formula	unit cell (experimental)
PrVO4 (I41/amd, ZrSiO4 type)	c = 6.41 Å
Y (α, hcp)	a = 3.65 Å, c = 5.73 Å
Rb8Ta22O59 (11-L hexagonal)	a = 7.51 Å, c = 43.19 Å
Tl0.5V2F6 (orthorhombic hexagonal-tungsten-bronze type)	a = 7.48 Å, b = 12.84 Å, c = 7.57 Å
SiC (P63mc, ceramic, 6H, 1273 K)	a = 3.1 Å, c = 15.18 Å
MnFe2O4 (Fd-3m, spinel, 298 K)	a = 8.52 Å
Al(UO2)3O(OH)(PO4)2(H2O)7 (upalite)	a = 13.7 Å, b = 16.82 Å, c = 9.33 Å
U2AlCu3 (P63/mmc, MgZn2 type)	a = 5.07 Å, c = 8.31 Å
B3Si (R-3m, hexagonal axes, R-3m)	a = 6.32 Å, c = 12.71 Å
TiCr2 (face-centred cubic, low-temperature form)	a = 6.94 Å
Co2MnAl (Fm-3m, L2_1)	a = 5.75 Å
ZrMo2 (Fd-3m, polycrystal, C15 Laves)	a = 7.59 Å
Ni0.716Mo0.284 (Fm-3m, A1, solid solution limit)	a = 3.63 Å
CuGaS2 (I-42d, chalcopyrite, 298 K)	a = 5.35 Å, c = 10.47 Å
Ba10(AsO4)6Cl2 (P63/m, apatite)	a = 10.54 Å, c = 7.73 Å
Cr2CuO4 (Fd-3m, spinel)	a = 8.35 Å